{"formula": "Ta (100 K)", "source": "experimental", "elastic constant C11 [GPa]": 266.38}
{"formula": "Zr (P63/mmc, α)", "source": "experimental", "elastic constant C11 [GPa]": 143.5}
{"formula": "Al (extrapolated to 0 K, 0 K)", "source": "experimental", "elastic constant C11 [GPa]": 118}
{"formula": "In (I4/mmm, tetragonal, In type)", "source": "experimental", "elastic constant C11 [GPa]": 45.1}
{"formula": "KH2PO4", "source": "experimental", "elastic constant C11 [GPa]": 71.7}
{"formula": "Ca10Mg2Al4(SiO4)5(Si2O7)2(OH)4 (vesuvianite, 298 K)", "source": "experimental", "elastic constant C11 [GPa]": 153}
{"formula": "NiTi (Pm-3m, B2)", "source": "experimental", "elastic constant C11 [GPa]": 180}
{"formula": "La2CuO4 (orthorhombic, along a, 44 K)", "source": "experimental", "elastic constant C11 [GPa]": 168.8}